composition & method & standard entropy [J/(mol K)] \\
\hline
MnSO4 (orthorhombic) & experiment & 112.1 \\
RbClO4 (298 K) & experiment & 160.7 \\